Values from experiment

| formula | melting point [°C], measured |
|---|---|
| CsCrCl3 | 709 |
| La2S3 | 2090 |
| Cu0.53Ni0.47 | 1220 |
| Ti0.874Hf0.126 (β (bcc), congruent minimum) | 1640 |